Experimental results

composition	Debye temperature (lab-measured) [K]
In (extrapolated to 0 K, normal state, calorimetric)	108